Values from experiment

- AgInTe2: melting point (lab-measured) 692 °C
- As2O3 (monoclinic): melting point (lab-measured) 313 °C